{"formula": "NaCaB5O8(OH)2(H2O)3 (P21/c, at 589 nm, tuzlaite, least principal value)", "source": "lab-measured", "refractive index": 1.5}
{"formula": "Pb3(CO3)2(OH)2 (at 550 nm, mean refractive index)", "source": "lab-measured", "refractive index": 2}
{"formula": "GeSb2Te4 (amorphous, film, at 650 nm)", "source": "lab-measured", "refractive index": 4.1}
{"formula": "Al2O3 (R-3c, at 1014 nm, sapphire, along c, 293 K)", "source": "lab-measured", "refractive index": 1.7}
{"formula": "NiCl2(H2O)6 (at 589 nm, nickelbischofite, least principal value)", "source": "lab-measured", "refractive index": 1.6}
{"formula": "CaMgSi2O6 (C2/c, at 589 nm, diopside, middle principal value)", "source": "lab-measured", "refractive index": 1.7}
{"formula": "Si (at 750 nm)", "source": "lab-measured", "refractive index": 3.7}
{"formula": "Al2O3 (film, at 550 nm)", "source": "lab-measured", "refractive index": 1.6}
{"formula": "Be4Si2O7(OH)2 (at 589 nm, bertrandite, greatest principal value)", "source": "lab-measured", "refractive index": 1.6}
{"formula": "Na3AlF6 (at 589 nm, cryolite, anisotropic crystal)", "source": "lab-measured", "refractive index": 1.3}
{"formula": "In0.53Ga0.47As (film, at 1600 nm)", "source": "lab-measured", "refractive index": 3.6}
{"formula": "Sc2Si2O7 (at 589 nm, thortveitite, least principal value)", "source": "lab-measured", "refractive index": 1.8}
{"formula": "GaAs (at 1020 nm, Cr-doped)", "source": "lab-measured", "refractive index": 3.5}
{"formula": "Fe2(SO4)2(OH)2(H2O)7 (at 589 nm, hohmannite, Knoxville sample, greatest principal value)", "source": "lab-measured", "refractive index": 1.7}
{"formula": "Ge (at 71430 nm)", "source": "lab-measured", "refractive index": 4}
{"formula": "MgAl2O4 (Fd-3m, at 656 nm, spinel)", "source": "lab-measured", "refractive index": 1.7}